Values from experiment

Measurements on MgO (298 to 973 K) yield a linear thermal expansion coefficient of 13 10⁻⁶/K.